BN (film, hexagonal, sputtered film, at 0.1 MHz, 293 K) by measurement -> static permittivity 3.8
Si (at 750 MHz, 300 K) by measurement -> static permittivity 12
HgS (α (cinnabar), along c) by measurement -> static permittivity 24
Ba3La2Ti2Ta2O15 (ceramic, at microwave frequencies) by measurement -> static permittivity 45
CaCO3 (calcite) by measurement -> static permittivity 8.7
Zn(NH4)2(SO4)2(H2O)6 (first principal value, monoclinic crystal) by measurement -> static permittivity 7.6
BaSO4 (barite, along b) by measurement -> static permittivity 13
LiTaO3 (R3c, LiNbO3 type, along c) by measurement -> static permittivity 43
K0.45Sr0.55La0.03Nb1.64O4.92 (composition is that of the melt, along c, 298 K) by measurement -> static permittivity 380
ZrO2 (film, made by vacuum evaporation or metal-organic decomposition) by measurement -> static permittivity 25
GdScO3 (amorphous, film) by measurement -> static permittivity 20
Al2O3 (film, anodic oxide layer on aluminium, approximate value) by measurement -> static permittivity 8
Bi0.6Ba0.2Sr0.2Fe0.6Ti0.4O3 (film, cubic perovskite, at 1 MHz, (111) oriented film on Pt, along [111], 298 K) by measurement -> static permittivity 1110
Gd2(MoO4)3 (approximate value, real part, along c) by measurement -> static permittivity 10
Al6Si2O13 (ceramic, mullite, approximate) by measurement -> static permittivity 6.7
GaAs (300 K) by measurement -> static permittivity 13
CdS by measurement -> static permittivity 10
Mg0.7Zn0.3TiO3 (ceramic, microwave frequency, sintered at 1200 C) by measurement -> static permittivity 20
Ba2NaNb5O15 (small alternating voltage, along c, 298 K) by measurement -> static permittivity 51
EuSe (Fm-3m, cubic) by measurement -> static permittivity 9.4
ZnO by measurement -> static permittivity 8.1
Ag3AsS3 (R3c, proustite, constant stress, in the basal plane) by measurement -> static permittivity 22
ZnWO4 (monoclinic, doped with 0.5% Cr or Fe) by measurement -> static permittivity 12
Mg2Al4Si5O18 (ceramic, at 1 MHz, weak field, 298 K) by measurement -> static permittivity 5
Pb(Zn0.133Nb0.267Zr0.282Ti0.318)O3 (ceramic, perovskite, with sintering aid, sintered at 750 C) by measurement -> static permittivity 1310
SiO2 (α-quartz, constant strain (clamped), along c) by measurement -> static permittivity 4.6
MgTiO3 (ceramic, modified α-Al2O3 structure, microwave, about 7 GHz) by measurement -> static permittivity 17
SiO2 (amorphous, fused quartz, at 1 MHz, 99.8% silica) by measurement -> static permittivity 3.8
SiO2 (quartz, mechanically free (constant stress), along a) by measurement -> static permittivity 4.5
Hf0.248Zr0.752TiO4 (ceramic, high-temperature form (α-PbO2 type), at 7.94 MHz, 98% dense) by measurement -> static permittivity 43
LiTaO3 (along a) by measurement -> static permittivity 52
CaBi4Ti4O12 (ceramic, Aurivillius) by measurement -> static permittivity 150